Values from experiment

By experiment, one obtains for La0.28Pt0.72 (Fd-3m, C15) a unit cell of a = 7.722 Å.

By experiment, one obtains for Ti (powder) a unit cell of a = 2.954 Å, c = 4.692 Å.

Measurements on TiCo2 (P63/mmc, MgNi2 type (C36), Co-rich side) yield a unit cell of a = 4.724 Å, c = 15.4 Å.

By experiment, one obtains for PdSi (B31 (MnP type), axes permuted relative to Pnma setting) a unit cell of a = 6.133 Å, b = 5.599 Å, c = 3.381 Å.

Measurements on Co3O4 (Fd-3m, spinel) yield a unit cell of a = 8.083 Å.

Measurements on Zn2SiO4 (R-3, willemite) yield a unit cell of a = 13.948 Å, c = 9.315 Å.

By experiment, one obtains for PrNiGa (TiNiSi type) a unit cell of a = 7.404 Å, b = 4.518 Å, c = 6.914 Å.

By experiment, one obtains for Li1.5Mo6Se8 (R-3, rhombohedral, hexagonal axes) a unit cell of a = 9.7 Å, c = 11.1 Å.

Measurements on Fe2LuH1.5 (cubic) yield a unit cell of a = 7.5 Å.

By experiment, one obtains for Si3N4 (P63/m, β) a unit cell of a = 7.59 Å, c = 2.9 Å.

By experiment, one obtains for NH4NiF3 (perovskite, doubled cubic or pseudocubic cell, 8 ABX3 formulas) a unit cell of a = 8.15 Å.

Measurements on Ge (P63mc, 4H, metastable) yield a unit cell of a = 3.989 Å, c = 13.107 Å.

By experiment, one obtains for YSF (P63/mmc, powder, hexagonal β) a unit cell of a = 4.05 Å, c = 16.51 Å.

Measurements on Ag2MnSnS4 (orthorhombic) yield a unit cell of a = 8.171 Å.

Measurements on HfN (powder, cubic) yield a unit cell of a = 4.51 Å.

Measurements on CuInS2 (F-43m, film, sphalerite, cubic sphalerite subcell, spray pyrolysis) yield a unit cell of a = 5.51 Å.

By experiment, one obtains for BaNbO2N (Pm-3m, perovskite) a unit cell of a = 4.128 Å.

By experiment, one obtains for AuSn2 (AuSn2 type, oP24) a unit cell of a = 6.908 Å, b = 7.037 Å, c = 11.788 Å.

Measurements on V3Si (cubic, plastically deformed under 10%, 24.9 at% Si, 80 K) yield a unit cell of a = 4.719 Å.

By experiment, one obtains for Co (Fm-3m, fcc, 298 K) a unit cell of a = 3.544 Å.

By experiment, one obtains for BP (F-43m, sphalerite, low-temperature, 298 K) a unit cell of a = 4.538 Å.

Measurements on HgTe (zincblende, 77 K) yield a unit cell of a = 6.461 Å.

Measurements on Cu2MgSn3S8 (powder, cubic) yield a unit cell of a = 10.417 Å.

Measurements on YTaO4 (powder, M' (monoclinic), Eu-activated phosphor, Li2SO4 flux) yield a unit cell of a = 5.304 Å, b = 5.457 Å, c = 5.117 Å.

Measurements on Ni2B (tetragonal) yield a unit cell of a = 4.99 Å, c = 4.245 Å.

Measurements on Fe1.5Ge (orthorhombic) yield a unit cell of a = 3.992 Å, b = 6.91 Å.

Measurements on LiAlSi2O6 (keatite type) yield a unit cell of a = 7.545 Å, c = 9.156 Å.

Measurements on Cu4.06Fe0.63Sn0.31S5 (trigonal) yield a unit cell of a = 3.79 Å, c = 43.05 Å.

By experiment, one obtains for Cu2ZnSiS4 (α, orthorhombic) a unit cell of b = 6.4 Å.

Measurements on La0.67Sr0.33MnO3 (pseudocubic perovskite cell, bulk) yield a unit cell of a = 3.88 Å.

By experiment, one obtains for BaZn13 (NaZn13 type) a unit cell of a = 12.33 Å.

Measurements on LaHg3 (hexagonal) yield a unit cell of c = 4.951 Å.